Researchers measured K0.287Na0.691Li0.022Nb0.870Ta0.063Sb0.067O3 and found that its ferroelectric Curie temperature is 279 °C.

Researchers measured KNbO3 (ceramic) and found that its ferroelectric Curie temperature is 415 °C.

When Eu2(MoO4)3 is measured, the ferroelectric Curie temperature is 161 °C.

Researchers measured K2Sr9Nb20O60 (tetragonal potassium tungsten bronze) and found that its ferroelectric Curie temperature is 120 °C.

When (K0.485Na0.485Li0.03)(Nb0.80Ta0.20)O3 (ceramic, tetragonal perovskite) is measured, the ferroelectric Curie temperature is 323 °C.

When BaTiO3 (film, 1 um thick, (100)-oriented on LaNiO3-buffered Si, broad peak) is measured, the ferroelectric Curie temperature is 105 °C.

When Bi2.7Y0.3TiNbO9 (Cmc21, ceramic, two-layer Aurivillius) is measured, the ferroelectric Curie temperature is 965 °C.

Researchers measured SrBi2Nb2O9 and found that its ferroelectric Curie temperature is 420 °C.

Researchers measured BaTiO3 (ceramic, dense nanostructured ceramic, 99.1 nm grains) and found that its ferroelectric Curie temperature is 106 °C.

Researchers measured Sr6Ti2Nb8O30 and found that its ferroelectric Curie temperature is 130 °C.

Researchers measured Pb2BiTaO6 and found that its ferroelectric Curie temperature is 420 °C.

Researchers measured SrBi2Ta2O9 (ceramic, approximate) and found that its ferroelectric Curie temperature is 280 °C.

Researchers measured (K0.48Na0.52NbO3)0.961(BiGaO3)0.004(Bi0.5Na0.5ZrO3)0.035 (ceramic) and found that its ferroelectric Curie temperature is 341 °C.

When BiFeO3 is measured, the ferroelectric Curie temperature is 825 °C.

When Bi4Ti3O12 (B2cb to intermediate Cmca phase) is measured, the ferroelectric Curie temperature is 670 °C.

When Sr0.92Gd0.053Bi4Ti4O15 (ceramic) is measured, the ferroelectric Curie temperature is 557 °C.

When NaNO2 (Imm2, ferroelectric, body-centred orthorhombic, first-order transition to sinusoidal antiferroelectric phase) is measured, the ferroelectric Curie temperature is 163 °C.

Researchers measured Ba0.98Ca0.02Ti0.94Sn0.06O3 (tetragonal, with 0.1 wt% ZnO added) and found that its ferroelectric Curie temperature is 89 °C.

Researchers measured Pb0.8Sr0.2Zr0.53Ti0.47O3 (ceramic) and found that its ferroelectric Curie temperature is 242 °C.

When Ba0.85Ca0.15Ti0.9Zr0.1O3 (ceramic, rhombohedral-orthorhombic-tetragonal phase boundary) is measured, the ferroelectric Curie temperature is 82 °C.

When Sr2Bi4Ti5O18 (ceramic) is measured, the ferroelectric Curie temperature is 286 °C.

When BaTiO3 (approximate, cubic to tetragonal transition) is measured, the ferroelectric Curie temperature is 120 °C.

When K0.38Na0.58Li0.04Nb0.91Ta0.05Sb0.04O3 is measured, the ferroelectric Curie temperature is 337 °C.

Researchers measured Na0.5Bi2.5Nb1.9W0.1O9 (ceramic, bismuth layer-structured, W-doped) and found that its ferroelectric Curie temperature is 760 °C.